Measured properties

formula	heat capacity (measured) [J/(mol K)]
Fe (Im-3m, α, 298.15 K)	25
As2Te3 (298 K)	128
K2CO3 (298 K)	116
Zr (273 K)	25
La (mean over temperature range, 273 to 373 K)	26
Sn (I41/amd, β (white), 300 K)	27
Ti (polycrystal, commercially pure, annealed, 273 to 373 K)	25
MnCO3 (298 K)	82
Cu (mean over 0 to 100 C, 273 to 373 K)	24
Na2SO4(H2O)10 (solid)	567
Cs (bcc, 298 K)	32
Ni3S2 (heazlewoodite, 298 K)	118
MgO (300 K)	35
Al (Fm-3m, fcc)	25
Hf3AlN (ceramic, 298 K)	124
MoSi2 (tetragonal, 273 K)	64
LiCl(H2O) (P42/nmc, tetragonal, 298.15 K)	98
U4O9 (α, 298.15 K)	293
BN (P63/mmc, hexagonal, 298 K)	20
BaO (Fm-3m, rock-salt, 298 K)	47
Ni (mean over the range, 273 to 373 K)	27
Fe (α, 298 K)	25
Zn (hcp, room temperature or 0-100 C mean)	25
Ca(NO3)2(H2O)4	344
Ti (293 K)	23
B (mean over 0-100 C, 273 to 373 K)	11
CeO2 (298 K)	66
KOH (298 K)	66
W (Im-3m, A2, 273 to 293 K)	25
Ge (273 K)	22
Rh (mean over temperature range, 283 to 370 K)	25
Pr	29